When MgO is measured, the melting point is 3043 K.
Researchers measured Li2Th(AsO4)2 (incongruent) and found that its melting point is 1433 K.
Researchers measured NdB6 (congruent) and found that its melting point is 2813 K.
When Tc is measured, the melting point is 2470 K.
When Rh is measured, the melting point is 2230 K.
Researchers measured WC and found that its melting point is 3000 K.
Researchers measured Ru2Si3 (high-temperature modification, congruent) and found that its melting point is 2070 K.
Researchers measured MgO and found that its melting point is 3070 K.
Researchers measured Tb2O3 and found that its melting point is 2612 K.
Researchers measured AgBr and found that its melting point is 705.1 K.
Researchers measured MgO and found that its melting point is 3093 K.
When Fe3O4 is measured, the melting point is 1880 K.
When Xe (solid) is measured, the melting point is 161.3 K.
When FeBr2 (hexagonal crystals) is measured, the melting point is 964.15 K.
Researchers measured SrBr2 (I) and found that its melting point is 930 K.
Researchers measured KF (Fm-3m, NaCl structure) and found that its melting point is 1121 K.